Reported measurements

- Co (298 K): magnetic anisotropy constant (measured) 0.453 MJ/m³
- Y3Fe5O12 (cubic, 298 K): magnetic anisotropy constant (measured) -0.0005 MJ/m³
- Fe (K1, cubic, 298 K): magnetic anisotropy constant (measured) 0.048 MJ/m³
- Sr2FeMoO6 (double perovskite): magnetic anisotropy constant (measured) 0.028 MJ/m³
- YCo5 (uniaxial Ku, rounded to one digit): magnetic anisotropy constant (measured) 6 MJ/m³
- Y2Co14B (4.2 K): magnetic anisotropy constant (measured) -1.2 MJ/m³
- Fe3B (tetragonal, 298 K): magnetic anisotropy constant (measured) -0.32 MJ/m³
- Mg0.94Fe2.06O4 (low saturation magnetisation sample, 77 K): magnetic anisotropy constant (measured) -0.0128 MJ/m³
- (MnO)7(MgO)50(Fe2O3)43 (300 K): magnetic anisotropy constant (measured) -0.00075 MJ/m³
- Fe (Im-3m, bcc, K1): magnetic anisotropy constant (measured) 0.0548 MJ/m³
- Fe (273 K): magnetic anisotropy constant (measured) 0.0475 MJ/m³
- Mg0.50Mn0.51Zn0.42Fe1.57O4 (K1, square-loop ferrite): magnetic anisotropy constant (measured) -0.0017 MJ/m³